Measurements on VOCl (orthorhombic) yield a standard entropy of 75 J/(mol K).
Measurements on MoO3 (molybdite, 298 K) yield a standard entropy of 77.7 J/(mol K).
By experiment, one obtains for BaSO4 (298.15 K) a standard entropy of 132.21 J/(mol K).
By experiment, one obtains for LiN3 a standard entropy of 72 J/(mol K).
By experiment, one obtains for HgS (hexagonal, 298 K) a standard entropy of 82.4 J/(mol K).
Measurements on WS2 (P63/mmc, C7, 298.15 K) yield a standard entropy of 64.9 J/(mol K).
Measurements on CdO (298 K) yield a standard entropy of 54.81 J/(mol K).
Measurements on CaF2 (Fm-3m, fluorite, 298 K) yield a standard entropy of 68.9 J/(mol K).
By experiment, one obtains for BeCl2 (beta, 298 K) a standard entropy of 75.81 J/(mol K).
By experiment, one obtains for SnO (tetragonal) a standard entropy of 56 J/(mol K).
Measurements on Pd (298 K) yield a standard entropy of 37.61 J/(mol K).
By experiment, one obtains for C (graphite, 298 K) a standard entropy of 5.6 J/(mol K).
By experiment, one obtains for Nb2C (β, 298.15 K) a standard entropy of 64.2 J/(mol K).
By experiment, one obtains for TiN (cubic, 298 K) a standard entropy of 30 J/(mol K).
Measurements on Ag2SeO4 (298 K) yield a standard entropy of 248.5 J/(mol K).
Measurements on AlCl3 (298 K) yield a standard entropy of 111 J/(mol K).
By experiment, one obtains for AlBr3 (298.15 K) a standard entropy of 180.22 J/(mol K).
By experiment, one obtains for CoI2 (trigonal) a standard entropy of 159 J/(mol K).
Measurements on HgS (metacinnabar, 298.15 K) yield a standard entropy of 88 J/(mol K).
Measurements on Al2O3 (alpha, 298.15 K) yield a standard entropy of 50.92 J/(mol K).
Measurements on LiNO3 (trigonal) yield a standard entropy of 88 J/(mol K).
By experiment, one obtains for TlSe (tetragonal, 298 K) a standard entropy of 102.9 J/(mol K).
Measurements on Co2C (Pbcn, 298 K) yield a standard entropy of 74.5 J/(mol K).
Measurements on Ti2O3 (298 K) yield a standard entropy of 77.3 J/(mol K).